Reported measurements

UPd2Al3 was studied experimentally, and its Néel temperature equals 14 K. As measured, TbPO4 is found to have a Néel temperature of 2.2 K. As measured, LiCuVO4 (Imma, helical incommensurate order) is found to have a Néel temperature of 2.4 K. As measured, CoF2 is found to have a Néel temperature of 37.7 K. LaOFeAs (spin-density-wave transition, approximate) was studied experimentally, and its Néel temperature equals 134 K. TmAl (Pbcm) was studied experimentally, and its Néel temperature equals 11 K. LaFeO3 (orthorhombic perovskite) was studied experimentally, and its Néel temperature equals 750 K. As measured, FeOOH (akaganéite (β)) is found to have a Néel temperature of 295 K. As measured, Bi2Fe3.4In0.6O9 is found to have a Néel temperature of 237 K. As measured, Tb0.914Y0.086 is found to have a Néel temperature of 213 K. K2MnF4 was studied experimentally, and its Néel temperature equals 42.5 K. As measured, Nd (P63/mmc, double hcp, sinusoidal antiferromagnet) is found to have a Néel temperature of 19 K.